{"formula": "Ca2SiO4", "source": "experimental", "melting point [°C]": 2070}
{"formula": "KI", "source": "experimental", "melting point [°C]": 694}
{"formula": "NiCl2 (sublimes below this at 1 atm)", "source": "experimental", "melting point [°C]": 1000}
{"formula": "Mg2Si (Fm-3m, antifluorite)", "source": "experimental", "melting point [°C]": 1080}
{"formula": "B10H14 (orthorhombic)", "source": "experimental", "melting point [°C]": 99}
{"formula": "NaNbO3", "source": "experimental", "melting point [°C]": 1360}
{"formula": "CdF2 (Fm-3m, CaF2 type)", "source": "experimental", "melting point [°C]": 1070}
{"formula": "CoB (orthorhombic)", "source": "experimental", "melting point [°C]": 1460}